Laboratory data

formula	density (experimental) [g/cm³]
NaCl (rock salt)	2.17
K2LaCl5 (Y2HfS5 type)	2.89